Values from experiment

formula	formation enthalpy (lab-measured) [kJ/mol]
Mn(NO3)2 (298 K)	-576
TlOH (298.15 K)	-240.4
PtBr2 (298 K)	-82
NH4ReO4 (298 K)	-945.6
Fe0.95O (cubic, 298 K)	-266.9
RbH (298 K)	-52
CaI2 (298 K)	-533.5
Mn2SiO4 (Pnma, tephroite, 298 K)	-1730.5
MoN	-70
Mo3Si (298 K)	-125.2
Ca(OH)2 (from sum of reaction enthalpies, 291 K)	-984.81
Fe2N (298 K)	-3.8
CdSe (α, from vapour pressure at 813-1013 K, 298.15 K)	-139
LiTl (β-brass type, 298 K)	-53.6
SbCl3 (orthorhombic)	-383
BaUO3 (selected value from critical review, 298.15 K)	-1690
CrO2 (298 K)	-596.6
PtI4 (298 K)	-72.8
(BiO)2SeO3 (determinations scatter widely, none recommended, 298.15 K)	-884.5
Mg2Al4Si5O18 (298 K)	-9161.7
HfO2	-1118
Cu2TlTe2 (298 K)	-94.3
LaF3(H2O)	-1987
Na2CO3 (298 K)	-1133